- Zn (P63/mmc, hcp, 295 K): elastic constant C33 (measured) 63.5 GPa
- LiGaO2 (orthorhombic): elastic constant C33 (measured) 140 GPa
- ZnO (hexagonal): elastic constant C33 (measured) 209.5 GPa
- Sn (I41/amd, β, 301 K): elastic constant C33 (measured) 88 GPa
- ZnO (hexagonal (6mm)): elastic constant C33 (measured) 211 GPa
- YbAgGe (P-62m, hexagonal, zero field, 4.2 K): elastic constant C33 (measured) 39.7 GPa
- TeO2 (paratellurite, 298 K): elastic constant C33 (measured) 108.5 GPa
- HgIn2Te4 (I-42m, defect stannite, 77 K or room temperature): elastic constant C33 (measured) 44.7 GPa
- LiTaO3 (298 K): elastic constant C33 (measured) 279.8 GPa
- TiO2 (tetragonal 4/mmm): elastic constant C33 (measured) 484 GPa
- GaN (P63mc, wurtzite, bulk): elastic constant C33 (measured) 398 GPa
- Bi2ZnB2O7 (orthorhombic, 298 K): elastic constant C33 (measured) 164 GPa
- SiO2 (α-quartz): elastic constant C33 (measured) 106.8 GPa
- Zr: elastic constant C33 (measured) 173 GPa
- BaSO4 (barite, 298 K): elastic constant C33 (measured) 107 GPa
- CdS (P63mc, greenockite, constant electric field, 298 K): elastic constant C33 (measured) 94.8 GPa